Si3N4 (ceramic, hot-pressed, 298 to 1273 K) by measurement -> linear thermal expansion coefficient 4.1 10⁻⁶/K
Ag (Fm-3m, fcc, 273 to 373 K) by measurement -> linear thermal expansion coefficient 18.8 10⁻⁶/K
Al2O3 (α, along c, 273 to 400 K) by measurement -> linear thermal expansion coefficient 6.26 10⁻⁶/K
U (α, along a, 273 to 935 K) by measurement -> linear thermal expansion coefficient 36.1 10⁻⁶/K
SiO2 (polycrystal, α, 298 to 773 K) by measurement -> linear thermal expansion coefficient 19.4 10⁻⁶/K
SiC (α, along c, 600 K) by measurement -> linear thermal expansion coefficient 4.6 10⁻⁶/K
SrF2 (Fm-3m, fluorite, 300 K) by measurement -> linear thermal expansion coefficient 18 10⁻⁶/K
Tl0.8Co3FeSb12 (Im-3, skutterudite, 180 to 300 K) by measurement -> linear thermal expansion coefficient 9.5 10⁻⁶/K
Ti (polycrystal, commercial purity, ASTM grade 1, 273 to 373 K) by measurement -> linear thermal expansion coefficient 8.6 10⁻⁶/K
Se (trigonal, along c, 300 K) by measurement -> linear thermal expansion coefficient -4.5 10⁻⁶/K
Ge (243 to 343 K) by measurement -> linear thermal expansion coefficient 6.1 10⁻⁶/K
SiC (ceramic, sintered, typical commercial, 293 to 1273 K) by measurement -> linear thermal expansion coefficient 4.5 10⁻⁶/K
Ni (873 K) by measurement -> linear thermal expansion coefficient 18 10⁻⁶/K
Cd (P63/mmc, hcp, 293 K) by measurement -> linear thermal expansion coefficient 29.79 10⁻⁶/K
Al4.48Si1.52O9.76 (mullite, along c, 573 to 1173 K) by measurement -> linear thermal expansion coefficient 5.8 10⁻⁶/K
Pd (293 to 373 K) by measurement -> linear thermal expansion coefficient 11.1 10⁻⁶/K
ZrW2O8 (cubic α, 0.3 to 430 K) by measurement -> linear thermal expansion coefficient -8.8 10⁻⁶/K
Cu0.972Sn0.028 (293 K) by measurement -> linear thermal expansion coefficient 17.07 10⁻⁶/K
CaF2 (Fm-3m, fluorite, 313 K) by measurement -> linear thermal expansion coefficient 19.12 10⁻⁶/K
Ag (Fm-3m, fcc, 1133 K) by measurement -> linear thermal expansion coefficient 30.6 10⁻⁶/K
Ti5Si3 (P63/mcm, D8_8, along a, 300 K) by measurement -> linear thermal expansion coefficient 5.1 10⁻⁶/K
Po (273 to 373 K) by measurement -> linear thermal expansion coefficient 24.4 10⁻⁶/K
Be2SiO4 (phenacite, average over axes, 300 K) by measurement -> linear thermal expansion coefficient 3 10⁻⁶/K
Ta (Im-3m, bcc, 1900 K) by measurement -> linear thermal expansion coefficient 8.49 10⁻⁶/K
BN (wurtzite, 296 K) by measurement -> linear thermal expansion coefficient 2.7 10⁻⁶/K
ZrV2O7 (mean linear coefficient, 373 to 773 K) by measurement -> linear thermal expansion coefficient -10.8 10⁻⁶/K
SiO2 (quartz, peak value just below the low-high quartz transition, along c, 840 K) by measurement -> linear thermal expansion coefficient 23 10⁻⁶/K
SiC (β (cubic), 1273 K) by measurement -> linear thermal expansion coefficient 5.8 10⁻⁶/K
Al2O3 (approximate value, near room temperature) by measurement -> linear thermal expansion coefficient 5.4 10⁻⁶/K
CaSiO3 (α, mean over a temperature range, 298 to 973 K) by measurement -> linear thermal expansion coefficient 11.2 10⁻⁶/K
Dy (P63/mmc, hcp, 298 to 773 K) by measurement -> linear thermal expansion coefficient 10.3 10⁻⁶/K
Ti0.389Zr0.611 (well-annealed alloy, provisional value, 293 K) by measurement -> linear thermal expansion coefficient 6.8 10⁻⁶/K